Measured properties

- GaSe (at 514 nm): refractive index (lab-measured) 3
- K2Ca4Al8(PO4)8(OH)10(H2O)9 (at 589 nm, englishite, least principal value): refractive index (lab-measured) 1.57
- Ge (at 2800 nm): refractive index (lab-measured) 4.052
- LiTaO3 (at 600 nm, along c): refractive index (lab-measured) 2.1878
- BiVO4 (at 671 nm, middle principal value): refractive index (lab-measured) 2.5
- Ca5(PO4)3F (at 589 nm, in the basal plane): refractive index (lab-measured) 1.632
- Ge (mid-infrared): refractive index (lab-measured) 4
- Pt(NH3)2(NO2)2Br(OH) (isomer with NH3 trans to NO2, least principal value): refractive index (lab-measured) 1.756